Experimental results

BaZn0.5Os0.5O3 (perovskite, from unit-cell volume) by measurement -> density 7.839 g/cm³
SiO2 (amorphous, fused silica, 298 K) by measurement -> density 2.2 g/cm³
Ga2O3 (β, monoclinic) by measurement -> density 5.88 g/cm³
Sr4OI6 (hexagonal, X-ray density) by measurement -> density 4.94 g/cm³
BaFe2Si2O7 (P21/c, andremeyerite, natural crystal, minor Mn and Mg) by measurement -> density 4.15 g/cm³
TiC (Fm-3m, rock salt (B1), from lattice constant) by measurement -> density 4.938 g/cm³
MgB4O5(OH)4(H2O)7 (P-1, hungchaoite) by measurement -> density 1.706 g/cm³
AlN (hexagonal) by measurement -> density 3.2 g/cm³